formula	melting point (experimental) [K]
AgSbTe2 (composition possibly Ag19Sb29Te52)	830
H2 (solid, triple point, normal hydrogen)	13.92
Se (trigonal (grey))	490
Al63Cu24Fe13 (icosahedral quasicrystal)	1145
PbI2 (layer lattice)	680
PbTe	1190
Li2BeF4 (R-3, phenacite type, congruent)	732.2
LiH (decomposes near melting point)	959